Reported measurements

composition & method & thermal conductivity [W/(m K)] \\
\hline
Al2SiO5 (andalusite, natural, 298 K) & experiment & 7.57 \\
MoS2 (film, 11 layers, CVD, in the basal plane, 300 K) & experiment & 52 \\